## Ni (cubic, adiabatic, 298 K)
Measured results
elastic constant C11: 251 GPa